compound & method & elastic constant C12 [GPa] \\
\hline
CdS (P63mc, wurtzite) & experiment & 53 \\